Measured properties

TiC0.64 (Fm-3m, B1, 300 K) | measured | unit cell a = 4.322 Å